Researchers measured FeCO3 (powder, siderite, in mixture with green rust, for Fe, 77 K) and found that its quadrupole splitting is 2.22 mm/s.

When Fe0.921C0.079 (martensite, Fe nearest neighbour to tetrahedral C, for Fe, 77 K) is measured, the quadrupole splitting is 0.06 mm/s.

Researchers measured Li1.31FeS2 (iron site 2, 73% intensity, for Fe) and found that its quadrupole splitting is 1.24 mm/s.

When AlFeF5(H2O)2 (first of two fitted Fe2+ sites, for Fe, 76 K) is measured, the quadrupole splitting is 3.16 mm/s.

Researchers measured CuFe2S3 (cubanite, for Fe, 300 K) and found that its quadrupole splitting is 0.88 mm/s.

When Be3Al2Si6O18 (beryl (emerald), Fe2+ impurity at tetrahedral Be site, natural emerald, non-irradiated, for Fe, 298 K) is measured, the quadrupole splitting is 1.74 mm/s.

Researchers measured YCo12B6 (18g site, doped with 0.5 wt% 57Fe, for Fe, 298 K) and found that its quadrupole splitting is 0.63 mm/s.

When Fe0.05Ta0.95S2 (P-3m1, powder, 1T, for Fe, 298 K) is measured, the quadrupole splitting is 0.56 mm/s.

Researchers measured Fe10.2N (austenite, Fe site with one nearest N atom, for Fe) and found that its quadrupole splitting is 0.25 mm/s.

When SrFe9Cr3O19 (4f2 site, paramagnetic, for Fe, 800 K) is measured, the quadrupole splitting is 0.37 mm/s.

Researchers measured YSr2Cu2.9Fe0.1O7 (doublet II, square-pyramidal Cu(2) site; oxygen content nominal, for Fe, 298 K) and found that its quadrupole splitting is 0.96 mm/s.

When Fe2O3 (film, hematite, 2-epsilon of magnetic sextet, printed negative, for Fe, 298 K) is measured, the quadrupole splitting is 0.2 mm/s.

Researchers measured YCa2Sn2Fe3O12 (garnet, for Sn, 298 K) and found that its quadrupole splitting is 0.42 mm/s.

Researchers measured Sn (beta, for Sn, 295 K) and found that its quadrupole splitting is 0.22 mm/s.

When SnO (α, for Sn, 295 K) is measured, the quadrupole splitting is 1.34 mm/s.

Researchers measured Nd0.7Ca0.3Mn0.95Fe0.05O3 (Pnma, polycrystal, orthorhombic perovskite, for Fe, 298 K) and found that its quadrupole splitting is 0.18 mm/s.

Researchers measured SnO (α, bulk sample, for Sn, 295 K) and found that its quadrupole splitting is 1.34 mm/s.

When BaFeF5 (for Fe, 300 K) is measured, the quadrupole splitting is 0.7 mm/s.

Researchers measured LiFePO4 (triphylite, Fe2+ at Fe site, natural sample with 47% area, for Fe) and found that its quadrupole splitting is 2.95 mm/s.

Researchers measured FeOOH (Pnma, goethite, magnetically split sextet, printed negative; natural goethite in desert soil, for Fe) and found that its quadrupole splitting is 0.22 mm/s.

Researchers measured Ba(SnF3)2 (for Sn, 80 K) and found that its quadrupole splitting is 1.87 mm/s.

Researchers measured Te2O4(HNO3) (for Te, 80 K) and found that its quadrupole splitting is 6.65 mm/s.

Researchers measured Ru(NO)(NH3)5Cl3 (for Ru) and found that its quadrupole splitting is 0.41 mm/s.

When Fe0.958C0.042 (bct martensite, Fe third and fourth neighbours to C; zero within error, for Fe, 298 K) is measured, the quadrupole splitting is 0.01 mm/s.

Researchers measured Ca0.2Fe1.8Si2O6 (pyroxene, Fe2+ at M2, synthetic, for Fe, 298 K) and found that its quadrupole splitting is 1.852 mm/s.

When K2Ru(CN)5(NO) (for Ru, 4.2 K) is measured, the quadrupole splitting is 0.42 mm/s.

Researchers measured Fe3O4 (magnetite, low-temperature (below Verwey transition), octahedral Fe2+(II) site, for Fe, 78 K) and found that its quadrupole splitting is 2.2 mm/s.

When BaFe10Mn2O19 (powder, hexaferrite, 2a site, magnetic sextet, for Fe, 300 K) is measured, the quadrupole splitting is 0.18 mm/s.

Researchers measured Fe10.2N (austenite, Fe site with two nearest N atoms, for Fe) and found that its quadrupole splitting is 0.4 mm/s.

When SnCl2(H2O)2 (for Sn) is measured, the quadrupole splitting is 1 mm/s.

When FeC0.076 (Fm-3m, austenite, Fe with one nearest C (ordered-model fit), for Fe) is measured, the quadrupole splitting is 0.67 mm/s.

When Ca2AlFeO5 (powder, brownmillerite, site 1 (larger field), magnetically split, for Fe, 77 K) is measured, the quadrupole splitting is 0.56 mm/s.